Zinc silicon diphosphide (ZnSiP2) is characterized by a band gap of 2.1 eV. ZrZn2 has no band gap: it is a metal.